## TiO2 (ZrO2 type)
Measured results
bulk modulus: 290 GPa

## Pb (Fm-3m, fcc)
Measured results
bulk modulus: 41.7 GPa

## LiI
Measured results
bulk modulus: 17.1 GPa

## Li2S (anti-PbCl2 type)
Measured results
bulk modulus: 137 GPa

## CaO (adiabatic, 900 K)
Measured results
bulk modulus: 103.3 GPa

## SiO2 (P42/mnm, stishovite, isothermal, with pressure derivative taken as 5-6, 298 K)
Measured results
bulk modulus: 280 GPa

## NaCl (halite)
Measured results
bulk modulus: 23.2 GPa

## NaCl (isothermal, 800 K)
Measured results
bulk modulus: 15.739 GPa

## NaI (Fm-3m, NaCl structure)
Measured results
bulk modulus: 14.87 GPa

## NaI (from measured single-crystal elastic constants, 180 K)
Measured results
bulk modulus: 16.8 GPa

## Kr (fcc)
Measured results
bulk modulus: 3.5 GPa

## Mg0.77Fe6.23Si8O22(OH)2 (C2/m, cummingtonite-grunerite)
Measured results
bulk modulus: 60 GPa

## SmS
Measured results
bulk modulus: 47.6 GPa

## SiO2 (trigonal, Reuss value derived from single-crystal elastic constants, 293 K)
Measured results
bulk modulus: 36.2 GPa

## In2O3 (cubic)
Measured results
bulk modulus: 194.24 GPa

## Al5.1Li3Cu (icosahedral quasicrystal, 298 K)
Measured results
bulk modulus: 56 GPa

## Mg2SiO4 (Fd-3m, ringwoodite, extrapolated value)
Measured results
bulk modulus: 182 GPa

## CaSO4 (anhydrite, adiabatic, isotropic average, 298 K)
Measured results
bulk modulus: 54.9 GPa

## Al67Cu20Fe7Ru6 (icosahedral quasicrystal, 298 K)
Measured results
bulk modulus: 87 GPa

## Ag0.976Zn0.024
Measured results
bulk modulus: 103.2 GPa

## CsI (Pm-3m, B2)
Measured results
bulk modulus: 11.1 GPa

## Au
Measured results
bulk modulus: 177 GPa

## Nb (Im-3m, bcc, 298 K)
Measured results
bulk modulus: 170.7 GPa

## MgO (from single-crystal elastic constants, 298 K)
Measured results
bulk modulus: 162.6 GPa